compound, source, refractive index
"SiO2 (amorphous, film, at 550 nm)", measured, 1.46
"LiNbO3 (at 500 nm, in the basal plane)", measured, 2.341
"Mg1.56Fe0.44SiO4 (Pnma, at 589 nm, olivine, greatest principal value)", measured, 1.716
GaP (at the band-gap energy), measured, 3.42